{"formula": "Al (unreinforced metal)", "source": "experimental", "linear thermal expansion coefficient [10⁻⁶/K]": 24}
{"formula": "ZrScMo2VO12 (Pbcn, orthorhombic, axial average, one third of volume expansion, 298 to 773 K)", "source": "experimental", "linear thermal expansion coefficient [10⁻⁶/K]": -2.2}